Experiment gives Ta2C (specific gravity relative to water, 298 K) a density of 15.1 g/cm³. Experiment gives Be3Al2Si6O18 (beryl, aquamarine variety, average, from specific gravity) a density of 2.71 g/cm³. Experiments find that SiC (α (hexagonal), 300 K) has a density of 3.208 g/cm³. Experiment gives MgCl2(H2O)6 (293 to 298 K) a density of 1.58 g/cm³. Experiments find that ZrO2 (baddeleyite, pigment, from specific gravity) has a density of 5.69 g/cm³. Experiment gives RbInGeSe4 (orthorhombic, calculated from X-ray cell) a density of 4.475 g/cm³. Experiments find that Al2O3 (R-3c, corundum, specific gravity of ruby) has a density of 4.02 g/cm³. Experiments find that Mn3B4 (Immm, Ta3B4 type, X-ray density) has a density of 5.99 g/cm³. Experiment gives K4P2O7(H2O)3 (printed as relative density) a density of 2.33 g/cm³. Experiments find that Li2EuGeS4 (tetragonal, calculated from X-ray cell, 173 K) has a density of 3.694 g/cm³. Experiments find that TeCl4 (C2/c, 293 K) has a density of 2.959 g/cm³. Experiment gives Pr(IO3)3 (calculated X-ray density) a density of 5.39 g/cm³.